[measured] K2Ca(SO4)2(H2O) (syngenite): monoclinic angle β = 104.1 °
[measured] KOH (monoclinic, phase below 248 C): monoclinic angle β = 103.6 °
[measured] Tl2PbGeS4 (monoclinic): monoclinic angle β = 94.116 °
[measured] LiN3 (monoclinic, 298 K): monoclinic angle β = 107.4 °
[measured] Li2Mo3O10(H2O)5.7: monoclinic angle β = 95.9 °
[measured] K2Mg(SO4)2(H2O)4 (leonite): monoclinic angle β = 95.3 °
[measured] Al2O3 (θ): monoclinic angle β = 104 °
[measured] Mo2As3 (Mo2As3 type, monoclinic): monoclinic angle β = 124.7 °
[measured] Mg(H2O)2(B2P2O8(OH)2)(H2O) (monoclinic): monoclinic angle β = 90.25 °
[measured] Se2Cl2 (monoclinic, 196 K): monoclinic angle β = 97.06 °
[measured] Mg2(PO4)F (magniotriplite, I2/a setting): monoclinic angle β = 108.1 °
[measured] Ag2In2SiSe6: monoclinic angle β = 109.29 °
[measured] Fe3F8(H2O)2: monoclinic angle β = 118.38 °
[measured] (La0.20Sm0.20Dy0.21Er0.20Nd0.19)2O3 (powder, B-type monoclinic, annealed at 1100 C): monoclinic angle β = 100.62 °
[measured] YRh3B2 (ErIr3B2 type): monoclinic angle β = 90.9 °
[measured] Mg3Si4O10(OH)2 (talc): monoclinic angle β = 100 °
[measured] KMn8O16 (cryptomelane): monoclinic angle β = 90.95 °
[measured] Mg1.8Fe0.2SiO4 (wadsleyite (β), monoclinic, hydrous, 2.4 wt% H2O, I2/m setting): monoclinic angle β = 90.153 °
[measured] K3Nd(SO4)3 (powder, β, structure type 2, monoclinic): monoclinic angle β = 111.01 °
[measured] CaBe(AsO4)(OH) (bergslagite): monoclinic angle β = 90.16 °
[measured] Mn49.1Ni43.1In7.8 (polycrystal, 14M modulated monoclinic martensite, as-quenched melt-spun ribbon, 298 K): monoclinic angle β = 93.61 °
[measured] K(V2O)(VO)(P2O7)2: monoclinic angle β = 94.11 °
[measured] MoO2 (monoclinic, distorted rutile type): monoclinic angle β = 119.6 °
[measured] Nd2.7Ho0.3Fe20.8Co6V2.2 (Nd3(Fe,Ti)29 type): monoclinic angle β = 96.582 °
[measured] BiCr0.9Ga0.1O3 (powder, monoclinic perovskite, 298 K): monoclinic angle β = 108.57 °
[measured] Sn3BrF5: monoclinic angle β = 90 °
[measured] NdP5O14 (monoclinic I): monoclinic angle β = 89.58 °
[measured] CuO (ceramic, tenorite, 298 K): monoclinic angle β = 99.51 °
[measured] V(PO3)3: monoclinic angle β = 134.95 °
[measured] Rb2Cr2O7 (monoclinic): monoclinic angle β = 93.4 °
[measured] K2Mg(SO4)2(H2O)4 (leonite, C2/m setting): monoclinic angle β = 95.31 °
[measured] PbK2P2O7 (high-temperature form, monoclinic): monoclinic angle β = 113.91 °